Measured properties

[experimental] ZnPS3 (C2/m, for P-S): bond length = 2.027 Å
[experimental] Sr3Fe2TeO9 (Pm-3m, cubic perovskite, for Sr-O): bond length = 2.79 Å
[experimental] WSCl4 (terminal W-S bond in dimeric molecular solid, for W-S): bond length = 2.1 Å
[experimental] NpB2C (R-3m, ThB2C type, shortest Np-Np distance, between 6c sites, for Np-Np): bond length = 3.24 Å
[experimental] ZnS (for Zn-S): bond length = 2.35 Å
[experimental] ZnO (four-coordinate Zn, for Zn-O): bond length = 1.98 Å
[experimental] PdSe (Pd(1) site, for Pd-Se): bond length = 2.568 Å
[experimental] (NH4)4UF8 (C2/c, one of four inequivalent U-F distances, for U-F): bond length = 2.27 Å
[experimental] WO2 (distorted rutile, shorter of alternating metal-metal distances, for W-W): bond length = 2.49 Å
[experimental] CuCl2(H2O)2 (for Cu-Cl, 298 K): bond length = 2.275 Å
[experimental] Gd9.33(SiO4)6O2 (apatite, mean over 7-coordinated Gd site, for Gd-O): bond length = 2.4 Å
[experimental] LaC2 (for C-C): bond length = 1.28 Å
[experimental] Li0.02K0.49Na0.49NbO3 (Amm2, ceramic, orthorhombic perovskite, shortest of three Nb-O distances; 0.5 wt% ZnO added, for Nb-O): bond length = 1.799 Å
[experimental] Mo (Im-3m, bcc, listed as atomic diameter, for Mo-Mo): bond length = 2.725 Å
[experimental] CuFeS2 (I-42d, chalcopyrite, for Cu-S): bond length = 2.32 Å
[experimental] Co(NH3)5(NCS)Cl2 (N-bonded thiocyanate isomer, Co to thiocyanate N, for Co-N): bond length = 1.9 Å
[experimental] Gd9.33(SiO4)6O2 (P63/m, apatite, mean over seven-coordinated 6h site, for Gd-O): bond length = 2.41 Å
[experimental] MoO2 (distorted rutile, short distance of alternating Mo-Mo pairs, for Mo-Mo): bond length = 2.5106 Å
[experimental] Ge0.28Si0.72 (amorphous, hydrogenated alloy (a-Ge-Si:H), for Ge-Ge): bond length = 2.45 Å
[experimental] Mg2SiO4 (Pnma, olivine, mean over SiO4 tetrahedron, for Si-O, 297 K): bond length = 1.635 Å
[experimental] YBa2Cu3O6 (P4/mmm, tetragonal, Y-O(3) bond, for Y-O): bond length = 2.399 Å
[experimental] Ag2Te (monoclinic Ag2Te-III, Ag(II) site, shortest distance, for Ag-Te): bond length = 2.84 Å
[experimental] K2OsO2Cl4 (for Os-O): bond length = 1.75 Å
[experimental] KH2AsO4 (disordered half-hydrogen model, for O-H): bond length = 1.06 Å